Reported measurements

- Mn1.08Bi (β (high-temperature phase), 630 K): unit cell (experimental) a = 5.96 Å, b = 4.33 Å, c = 7.5 Å